RbCN (Fm-3m, NaCl type) was studied experimentally, and its unit cell equals a = 6.82 Å.
NaBiS2 (Fm-3m, rock-salt) was studied experimentally, and its unit cell equals a = 5.75 Å.
As measured, KMnF4 (monoclinic, 298 K) is found to have a unit cell of c = 5.769 Å.
PdSe (P42/m, B34, PdS type) was studied experimentally, and its unit cell equals a = 6.733 Å.
As measured, Ru2Ge3 (orthorhombic, Pnca setting) is found to have a unit cell of a = 5.718 Å, b = 11.436 Å, c = 9.24 Å.
ZnAlS2 (I-42d, chalcopyrite) was studied experimentally, and its unit cell equals a = 5.398 Å, c = 10.57 Å.
IrSe2 (IrSe2 type, orthorhombic, Pnam setting) was studied experimentally, and its unit cell equals a = 20.94 Å, b = 5.93 Å, c = 3.74 Å.
LaIr4Sb8Sn4 (Im-3, filled skutterudite) was studied experimentally, and its unit cell equals a = 9.289 Å.
As measured, LaYbO3 (orthorhombic) is found to have a unit cell of a = 6.01 Å, b = 5.81 Å, c = 8.39 Å.
RhPb (P6/mmm, CoSn type) was studied experimentally, and its unit cell equals a = 5.678 Å, c = 4.428 Å.
As measured, Ti21.6Zr9.5V25.0Pd1.7Cr4.7Ni37.5 (P63/mmc, C14 Laves, phase in two-phase alloy, composition semi-quantitative from EDS) is found to have a unit cell of a = 4.93 Å, c = 8.03 Å.
As measured, NaBaBi2(PO4)3 (I-43d, powder, eulytite, doped with 0.05 Sm3+ on Bi site) is found to have a unit cell of a = 10.241 Å.
ZrSe2 (hexagonal) was studied experimentally, and its unit cell equals a = 3.774 Å, c = 6.131 Å.
Tb2PbS4 (cubic) was studied experimentally, and its unit cell equals a = 8.502 Å.
As measured, U2(UO2)4O6(OH)4(H2O)4(H2O)5 (ianthinite) is found to have a unit cell of a = 7.178 Å, b = 11.473 Å, c = 30.39 Å.
Rb0.75Mn0.75Ti1.25O4 was studied experimentally, and its unit cell equals a = 3.934 Å, b = 15.918 Å, c = 2.993 Å.
As measured, InAs is found to have a unit cell of a = 6.083 Å.
V2H (β, pseudotetragonal bcc-derived subcell, stress-free, 298 K) was studied experimentally, and its unit cell equals a = 3.002 Å, c = 3.311 Å.
KNdP4O12 (α) was studied experimentally, and its unit cell equals a = 7.32 Å, b = 8.46 Å, c = 8.01 Å.
SiC (51R) was studied experimentally, and its unit cell equals a = 3.079 Å, c = 128.43 Å.
NH4Br (Pm-3m, CsCl type (B2)) was studied experimentally, and its unit cell equals a = 4.06 Å.
As measured, MoN0.65 (film, hexagonal, (00l) oriented on (100) MgO, N/Mo from RBS) is found to have a unit cell of c = 6 Å.
Cs2ZnCl4 was studied experimentally, and its unit cell equals a = 9.737 Å, b = 7.392 Å, c = 12.972 Å.
Pb6Bi2S9 (aschamalmite) was studied experimentally, and its unit cell equals b = 4.132 Å.